Reported measurements

compound & method & electron mobility [cm²/(V s)] \\
\hline
GaAs (F-43m, zincblende, donor density about 1e15 cm-3, 300 K) & experiment & 8500 \\
V2O5 (n-type, lightly Li-doped, 298 K) & experiment & 0.03 \\
Ga0.47In0.53As (F-43m, zincblende, guide value, 300 K) & experiment & 14000 \\
Nb2O5 (nonstoichiometric Nb2O5-x, drift, 1273 K) & experiment & 0.2 \\
InAs (typical bulk value, 298 K) & experiment & 33000 \\
HgTe (F-43m, zinc blende) & experiment & 20000 \\
Ga2O3 (4e+17 carriers per cm³, β, along [010]) & experiment & 78 \\
GaAs (F-43m, zincblende, low doping, 298 K) & experiment & 8000 \\
Si0.8Ge0.2 (amorphous, film, hydrogenated (a-Si1-xGex:H), glow discharge, drift, 300 K) & experiment & 0.13 \\
C48K (average carrier mobility, donor graphite intercalation compound, in the basal plane, 77 K) & experiment & 3700 \\
Fe2TiO5 (1e+15 carriers per cm³, pseudobrookite, n-type, 298 K) & experiment & 6.3 \\
BN (hexagonal) & experiment & 50 \\